Values from experiment

- FePO4 (P3121, α, saturation value, for Fe): hyperfine field (experimental) 51 T
- Fe2O3 (γ (spinel), B site, for Fe, 298 K): hyperfine field (experimental) 50 T
- Pr2Fe17 (R-3m, Th2Zn17 type, 9d site, first of two inequivalent sextets, for Fe, 85 K): hyperfine field (experimental) 28 T
- Fe47Pd53 (P4/mmm, film, L1_0, ordered L1_0 component of partially ordered film, approximate average of distribution, for Fe): hyperfine field (experimental) 27 T
- FeH (ε' (dhcp), cubic (c) site, for Fe, 4.2 K): hyperfine field (experimental) 29 T
- Fe (dilute implanted 91Sr impurity in Fe host, for Sr, 0.01 K): hyperfine field (experimental) 24 T
- Gd (dilute 119Sn impurity in host, for Sn, 5 K): hyperfine field (experimental) 33 T
- Fe2O3 (α, for Fe, 293 K): hyperfine field (experimental) 52 T
- Pr2Fe14B (4c site, for Fe, 298 K): hyperfine field (experimental) 28 T
- Fe (powder, elemental Fe in ball-milled Cu2S + Fe mixture, for Fe): hyperfine field (experimental) 33 T
- FeCrO3 (α (haematite), sextet, for Fe, 300 K): hyperfine field (experimental) 50 T
- Ho0.01Gd0.99Fe2 (for Ho, 1.4 K): hyperfine field (experimental) 788 T
- Gd3Fe5O12 (Ia-3d, garnet, octahedral a2 site, for Fe, 286 K): hyperfine field (experimental) 50 T
- Fe0.88N0.12 (α' martensite, site I (first Fe neighbour of N), virgin martensite, for Fe): hyperfine field (experimental) 32 T
- FeOOH (Pnma, goethite, natural iron ore, for Fe, 80 K): hyperfine field (experimental) 50 T
- FeGe (powder, hexagonal, for Fe, 295 K): hyperfine field (experimental) 12 T
- Fe3O4 (magnetite, below Verwey transition, A-site Fe3+, no applied field, for Fe, 4.2 K): hyperfine field (experimental) 50 T